## NiO (for Ni, 1453 to 2033 K)
Experimental results
activation energy of diffusion: 254.1 kJ/mol

## Ag (volume diffusion, approximate value, for Ag)
Experimental results
activation energy of diffusion: 190 kJ/mol

## ZrO1.994 (below 1200 C, for O)
Experimental results
activation energy of diffusion: 139.6 kJ/mol

## Al2O3 (Czochralski crystal, for O)
Experimental results
activation energy of diffusion: 787 kJ/mol

## Mo (for Nb, 1973 to 2373 K)
Experimental results
activation energy of diffusion: 379 kJ/mol

## Pb (dilute, for Ni)
Experimental results
activation energy of diffusion: 44.4 kJ/mol

## FeO (iron-deficient, 53.0 at% O, for Fe, 1073 to 1383 K)
Experimental results
activation energy of diffusion: 135 kJ/mol

## Fe0.942Si0.058 (for Fe, 1173 to 1523 K)
Experimental results
activation energy of diffusion: 282.6 kJ/mol

## Mn0.015Zr0.985 (polycrystal, for Zr, 1173 to 1473 K)
Experimental results
activation energy of diffusion: 121.8 kJ/mol

## SiC (for C, 2123 to 2453 K)
Experimental results
activation energy of diffusion: 713.7 kJ/mol

## Al (for Co, 673 to 913 K)
Experimental results
activation energy of diffusion: 173.3 kJ/mol

## CsCl (for Cl)
Experimental results
activation energy of diffusion: 130 kJ/mol

## Fe (γ, interdiffusion, 0 to 0.83 at% Mo, for Mo, 1423 to 1538 K)
Experimental results
activation energy of diffusion: 247 kJ/mol

## Fe (for O)
Experimental results
activation energy of diffusion: 111.12 kJ/mol

## V (for U, 1373 to 1773 K)
Experimental results
activation energy of diffusion: 256.6 kJ/mol

## Co (polycrystal, for Fe, 1223 to 1643 K)
Experimental results
activation energy of diffusion: 253.3 kJ/mol

## Cu2O (for Ag, 1073 to 1323 K)
Experimental results
activation energy of diffusion: 115.68 kJ/mol

## Ni (polycrystal, chemical diffusion, 0 at.% Sn limit, for Sn, 1223 to 1473 K)
Experimental results
activation energy of diffusion: 260 kJ/mol

## Co0.49Ni0.51 (polycrystal, ferromagnetic region, for Co, 974 to 1072 K)
Experimental results
activation energy of diffusion: 257.5 kJ/mol

## Fe0.94Ti0.06 (polycrystal, for Fe, 1273 to 1673 K)
Experimental results
activation energy of diffusion: 209.9 kJ/mol

## Cr0.344Ni0.656 (polycrystal, for Cr, 1223 to 1473 K)
Experimental results
activation energy of diffusion: 288 kJ/mol

## Zr (anelastic relaxation peak, Zr-1.95% O alloy, for O, 693 K)
Experimental results
activation energy of diffusion: 201 kJ/mol

## Fe (Fm-3m, γ, approximate value, for Fe)
Experimental results
activation energy of diffusion: 270 kJ/mol

## Zn (for Ag, in the basal plane)
Experimental results
activation energy of diffusion: 115.6 kJ/mol

## Tl (P63/mmc, hcp, for Ag, along c, 388 to 493 K)
Experimental results
activation energy of diffusion: 46.9 kJ/mol

## Co0.1Fe0.9 (fcc, interdiffusion, for Co-Fe, 1273 to 1673 K)
Experimental results
activation energy of diffusion: 219 kJ/mol

## UO2 (for Zr, 1393 to 1692 K)
Experimental results
activation energy of diffusion: 247.9 kJ/mol

## Ti (β, for H, 1173 to 1473 K)
Experimental results
activation energy of diffusion: 36.4 kJ/mol

## Al (for Al, 700 to 900 K)
Experimental results
activation energy of diffusion: 143 kJ/mol

## Ca2MgSi2O7 (akermanite, tracer, in N2, for Ni, along c, 1373 to 1573 K)
Experimental results
activation energy of diffusion: 200 kJ/mol

## Mo (Im-3m, bcc, for Mo)
Experimental results
activation energy of diffusion: 437.5 kJ/mol

## Ni (for Te, 1135 to 1553 K)
Experimental results
activation energy of diffusion: 254 kJ/mol